Ge (drift, 300 K) by measurement -> electron mobility 3900 cm²/(V s)
ZnO (film, 1.2e+17 carriers per cm³, n-type, MBE on MgO-buffered c-plane sapphire, 298 K) by measurement -> electron mobility 130 cm²/(V s)
GaAs (semi-insulating, O-doped, Hall, 420 K) by measurement -> electron mobility 3200 cm²/(V s)
ZnO (film, 7.6e+20 carriers per cm³, Al-doped, 2.46 at.% Al, pulsed laser deposited, 500 nm thick, Hall) by measurement -> electron mobility 32.5 cm²/(V s)